compound, source, microindentation hardness [kgf/mm²]
ZrB2, measured, 2200
"Al97.85Cu1.1Mg0.32Mn0.40Si0.16Cr0.14Ti0.03 (polycrystal, solid solution, homogenized at 500 C and quenched)", measured, 121
"C (Fd-3m, diamond)", measured, 10000
TiC (face-centred cubic), measured, 2850
Bi4Ti3O12 (mean over directions), measured, 313
ZrAl3, measured, 560
"SiC (α, hexagonal)", measured, 3350
TiN (cubic), measured, 1700
"TiB2 (hexagonal, typical literature value, Knoop or Vickers)", measured, 2860
"Al (bulk value, large indentation depth)", measured, 12
"CuInTe2 (I-42d, chalcopyrite)", measured, 190
ZrC (face-centred cubic), measured, 2560